Reported measurements

| composition | core-level binding energy [eV], measured |
|---|---|
| ZrO2 (O 1s, for O) | 529.9 |